Reported measurements

Researchers measured Ni (99.87% pure) and found that its melting point is 1452 °C.

When PbSO4 is measured, the melting point is 1190 °C.

When CaBPO5 (incongruent) is measured, the melting point is 1045 °C.

When NH4CN is measured, the melting point is 35.9 °C.